## Co (hcp)
Experimental results
density: 8.9 g/cm³

## Li2In2SiS6 (monoclinic, from X-ray cell)
Experimental results
density: 3.203 g/cm³

## Pb2(UO2)3(PO4)2(OH)4(H2O)3 (dumontite)
Experimental results
density: 5.65 g/cm³

## Mo2C (hexagonal (L'3))
Experimental results
density: 9.2 g/cm³

## B (293 K)
Experimental results
density: 2.29 g/cm³

## Fe0.362Co0.638
Experimental results
density: 8.2 g/cm³

## FeAsO4(H2O)3.5 (kankite)
Experimental results
density: 2.7 g/cm³

## Al28C6O21N6 (powder, rhombohedral, experimental density)
Experimental results
density: 3.11 g/cm³